Measured properties

- Cr0.1Ni0.9 (polycrystal, for Cr, 1373 to 1543 K): diffusion prefactor D0 (measured) 1.4 cm²/s
- Hg0.8Cd0.2Te (undoped, above 250 C, for Hg): diffusion prefactor D0 (measured) 0.0038 cm²/s
- PbI2 (for Pb, 528 to 588 K): diffusion prefactor D0 (measured) 11 cm²/s
- Al0.45Li0.50In0.05 (for Li, 300 to 353 K): diffusion prefactor D0 (measured) 9.26e-06 cm²/s
- Fe (Im-3m, ferrite (bcc), for H, 322 to 799 K): diffusion prefactor D0 (measured) 0.0016 cm²/s
- Be (for Cu, along c, 693 to 1273 K): diffusion prefactor D0 (measured) 0.38 cm²/s
- Ni0.4728Ga0.5272 (polycrystal, for Ga, 1083 to 1384 K): diffusion prefactor D0 (measured) 0.0029 cm²/s
- Fe (Im-3m, δ, for Fe, 1680 to 1788 K): diffusion prefactor D0 (measured) 6.3 cm²/s
- CdTe (film, bulk diffusion of CdS into CdTe film, annealed in 9 mTorr CdCl2 and 150 mTorr O2, for S): diffusion prefactor D0 (measured) 2.4e+07 cm²/s
- V (polycrystal, for Fe, 1233 to 1623 K): diffusion prefactor D0 (measured) 0.373 cm²/s
- Fe (Im-3m, α, ferromagnetic, Arrhenius plot strongly curved, for Fe): diffusion prefactor D0 (measured) 0.5 cm²/s
- Cu0.698Zn0.302 (polycrystal, for Zn, 973 to 1175 K): diffusion prefactor D0 (measured) 0.32 cm²/s
- MgO (interdiffusion, MgO with 0-15% NiO, for Ni): diffusion prefactor D0 (measured) 1.8e-05 cm²/s
- Fe (Im-3m, polycrystal, α, ferromagnetic, for Mn, 973 to 1033 K): diffusion prefactor D0 (measured) 1.49 cm²/s
- Ni0.76Al0.24 (ordered Ni3Al, interdiffusion, Boltzmann-Matano, for Al): diffusion prefactor D0 (measured) 1.18 cm²/s
- Nb (Im-3m, bcc, for O): diffusion prefactor D0 (measured) 0.00731 cm²/s